For PrMo6Se8, the bandgap is zero. Pm is metallic, so its bandgap is 0 eV.